Values from experiment

composition, source, static permittivity
BaTiO3 (at 1 MHz), experimental, 1200
"Ba3MgTa2O9 (ceramic, microwave frequency)", experimental, 24
"ZnO (P63mc, wurtzite, at 24 GHz)", experimental, 8.5
"Mg3Nd4Al44O75 (ceramic, magnetoplumbite, microwave frequency, nominal composition, minor unknown phase)", experimental, 15
"C (Fd-3m, diamond, at 45 MHz-20 GHz)", experimental, 5.7
"K0.5Na0.5NbO3 (film, thin film on Pt/Ti/SiO2/Si, 298 K)", experimental, 207
"Bi4Ti2.985(Cu0.3333Nb0.6667)0.015O12 (ceramic, at 100 kHz, 298 K)", experimental, 120
"PbZr0.3Ti0.7O3 (film, sol-gel, textured, on Pt on silicon, along [111])", experimental, 340
"Ca2Zn4Ti16O38 (ceramic, at 6.7 GHz)", experimental, 48
BaTiO3 (along a), experimental, 3600
"Pb0.914La0.086(Zr0.65Ti0.35)0.9785O3 (ceramic, at 1 kHz, relaxor, stressed wafer with one side chemically reduced, 298 K)", experimental, 3200
"SiC (F-43m, 3C, 300 K)", experimental, 9.7
"H2O (ice, 273 K)", experimental, 92
"Al2O3 (ceramic, corundum, microwave frequency)", experimental, 10
"ZrO2 (film, 10 nm thin ALD film, reduced by thickness)", experimental, 15
"CaCO3 (Pnma, aragonite)", experimental, 7.4
"Sr(Y0.5Nb0.5)O3 (Pnma, ceramic, orthorhombic Pnma, at microwave frequencies)", experimental, 32
"Al2O3 (R-3c, ceramic, α, at 10 GHz, 99.9% pure, grain size 1-6 um, 298 K)", experimental, 9.8
"GaAs (cubic -43m, constant stress (unclamped))", experimental, 13
"NiSnO3 (ceramic, at 1 MHz, 293 K)", experimental, 10
NaClO3, experimental, 5.3
"KH2PO4 (unclamped, in the basal plane)", experimental, 43
"CdS (constant strain (clamped), along polarisation direction, along c)", experimental, 8.9
"Sr0.1Ca0.9TiO3 (ceramic, microwave frequency)", experimental, 170
"BaTiO3 (film, DC sputtered on Pt)", experimental, 1700
"K0.45Na0.55NbO3 (ceramic, poled ceramic, constant stress, along 11, 298 K)", experimental, 290
"S (at 0.1-1 MHz, along c, 296 K)", experimental, 4.5
EuO (298 K), experimental, 24
"Al2O3 (R-3c, corundum, at 100 kHz, natural mineral, before irradiation, 298 K)", experimental, 11
ZnO, experimental, 7.8
"PbNb2O6 (unclamped, along c, 298 K)", experimental, 180
"NH4H2PO4 (constant strain, in the basal plane)", experimental, 55